When P (black phosphorus, orthorhombic, in-plane bond, for P-P) is measured, the bond length is 2.224 Å.
Researchers measured Se (trigonal, within chains, for Se-Se) and found that its bond length is 2.37 Å.
Researchers measured Mg2.11Al0.31Fe0.53Ti0.05Sb0.01BO5 (Pbam, ludwigite, for B-O) and found that its bond length is 1.381 Å.
Researchers measured PtAs2 (Pa-3, pyrite type, for Pt-As, 298 K) and found that its bond length is 2.494 Å.
When V (Im-3m, bcc, for V-V, 298 K) is measured, the bond length is 2.63 Å.
Researchers measured BaZnSiO4 (P6322, hexagonal, mean for nine-coordinated Ba(2) site, for Ba-O) and found that its bond length is 2.94 Å.
When SnO2 (P42/mnm, rutile structure, the other two bonds of the octahedron, for Sn-O) is measured, the bond length is 2.056 Å.
When K (Im-3m, bcc (A2), for K-K, 293 K) is measured, the bond length is 4.624 Å.
When Cr5O12 (Pbcn, Cr(VI)-O tetrahedral, average, for Cr-O) is measured, the bond length is 1.67 Å.
Researchers measured Li2SiO3 (Cmc21, terminal oxygen, for Si-O) and found that its bond length is 1.591 Å.
When Cd(NO3)2(H2O)4 (Cd to water oxygen, longer pair of bonds, for Cd-O) is measured, the bond length is 2.33 Å.
When Cu2O(SO4) (equatorial Cu-O in elongated CuO6 octahedron, for Cu-O) is measured, the bond length is 1.97 Å.
When LaGa2 (AlB2 type, for La-Ga) is measured, the bond length is 3.34 Å.
Researchers measured Yb2O3 (Ia-3, Mn2O3 type, mean distance, six-coordinate metal, for Yb-O) and found that its bond length is 2.22 Å.
When LuPO4 (I41/amd, zircon, longer of two Lu-O sets, for Lu-O, 298 K) is measured, the bond length is 2.364 Å.
When RbBr (for Rb-Br) is measured, the bond length is 3.45 Å.
Researchers measured ZrO2 (Fm-3m, cubic, for Zr-O) and found that its bond length is 2.21 Å.
When HfSiO4 (I41/amd, hafnon, shorter of two Hf-O distances, for Hf-O) is measured, the bond length is 2.1 Å.
Researchers measured AmCl3(H2O)6 (shortest of three Am-O distances, for Am-O) and found that its bond length is 2.44 Å.
When PtO2 (rutile type, the other two bonds of the octahedron, for Pt-O) is measured, the bond length is 1.989 Å.
When Hg0.75Re0.22Ba2Ca5Cu6O15 (1256, in basal plane, for Re-O) is measured, the bond length is 1.86 Å.
Researchers measured H2O (P63/mmc, Ih, for O-O, 15 K) and found that its bond length is 2.75 Å.
When Np(NpO2)2(SeO3)3 (Np(2) neptunyl bond, for Np-O) is measured, the bond length is 1.896 Å.
Researchers measured PbF2 (Pnma, PbCl2 type, mean over 9-coordinate shell, for Pb-F) and found that its bond length is 2.65 Å.
When CaAl2Si2O7(OH)2(H2O) (Cmcm, lawsonite, mean, six-coordinated site, for Ca-O) is measured, the bond length is 2.421 Å.
When InGaZnO4 (from single-crystal structure data, for In-O) is measured, the bond length is 2.18 Å.
Researchers measured AlP (tetrahedrally coordinated structure, for Al-P) and found that its bond length is 2.36 Å.
When Al (rounded value, for Al-Al) is measured, the bond length is 2.9 Å.
Researchers measured (NSOCl)3 (α, for S-Cl) and found that its bond length is 1.995 Å.
Researchers measured CaAl2Si2O8 (anorthite, mean of tetrahedron, site 0z00, for Si-O) and found that its bond length is 1.616 Å.
When Na2ZrSi2O7 (P-1, triclinic, shortest of six distances, for Zr-O) is measured, the bond length is 2.06 Å.
Researchers measured Rb (Im-3m, bcc, for Rb-Rb, 5 K) and found that its bond length is 4.837 Å.